[experimental] ThCo (Cmcm, ThCo type, for Co-Co): bond length = 2.77 Å
[experimental] Ba1.14Mo8O16 (triclinic, Mo(2)-O(7), distorted clusters, for Mo-O): bond length = 2.03 Å
[experimental] SnCl2 (average of the three bonds in the pyramidal Sn(II) site, for Sn-Cl): bond length = 2.74 Å
[experimental] RbCl (for Rb-Cl, 300 K): bond length = 3.2986 Å
[experimental] CaSiO3 (wollastonite, mean of tetrahedron, site Si1, for Si-O): bond length = 1.62 Å
[experimental] CdS (F-43m, zincblende, synthetic, for Cd-S): bond length = 2.52 Å
[experimental] Yb2SiO5 (mean over SiO4 tetrahedra, for Si-O): bond length = 1.626 Å
[experimental] TiC (Fm-3m, NaCl type (B1), for Ti-C): bond length = 2.163 Å